Reported measurements

By experiment, one obtains for Y3Fe27.4V1.6H2.2 (C2/m, powder, 298 K) a saturation moment per atom of 1.37 μB.